formula & method & unit cell \\
\hline
RbLaF4 (tetragonal) & experiment & a = 8.11 Å, c = 6.5 Å \\
USi (tetragonal) & experiment & a = 10.61 Å, c = 24.42 Å \\
CrSb2 (γ oP6) & experiment & a = 6.02 Å \\
Ta0.6Ru0.4 (tetragonally distorted CsCl type) & experiment & a = 3.13 Å, c = 3.27 Å \\
Tl2PbFe(NO2)6 & experiment & a = 10.39 Å \\
NaBaPO4(H2O)9 (nabaphite) & experiment & a = 10.711 Å \\
Ti3Ir (Pm-3n, A15) & experiment & a = 5.012 Å \\
Fe5Mn5C4 (Mn5C2 type) & experiment & a = 11.631 Å, b = 4.568 Å, c = 5.075 Å \\
Al2Si2O5(OH)4 (kaolinite, triclinic cell, in natural mixture with sericite) & experiment & b = 8.9 Å \\
Rh3Te4 (Cr3S4 type, 298 K) & experiment & c = 11.23 Å \\
CuCl2 (monoclinic, 298 K) & experiment & a = 6.85 Å, b = 3.3 Å \\
CaAl2Si4O12(H2O)6 (chabazite) & experiment & a = 13.78 Å, c = 14.99 Å \\
Al(UO2)2(PO4)2(OH)(H2O)8 (threadgoldite, monoclinic) & experiment & a = 20.25 Å \\
Cr3C2 (orthorhombic) & experiment & a = 2.85 Å, b = 9.25 Å, c = 6.96 Å \\
SiO2 (hexagonal, 298 K) & experiment & a = 4.91 Å \\
K2SrFe(NO2)6 & experiment & a = 10.3 Å \\
Am2O3 (cubic) & experiment & a = 11.03 Å \\
ZnAlTe2 (I-42d, chalcopyrite type) & experiment & a = 5.985 Å, c = 11.79 Å \\
Ca0.8Sr0.2AlSiN3 (orthorhombic) & experiment & a = 9.818 Å \\
YBa2Cu3O6.97 (powder, orthorhombic) & experiment & a = 3.817 Å, b = 3.884 Å, c = 11.67 Å \\
NaCrSi2O6 (ureyite) & experiment & a = 9.55 Å, b = 8.71 Å, c = 5.27 Å \\
Mn1.8725Fe1.1275O4 (Fd-3m, spinel, quenched from 1400 C in 0.001 atm O2) & experiment & a = 8.528 Å \\
NbN0.986 (Fm-3m, polycrystal, delta, B1 (rock-salt)) & experiment & a = 4.363 Å \\
CeRu4As12 (Im-3, filled skutterudite) & experiment & a = 8.491 Å \\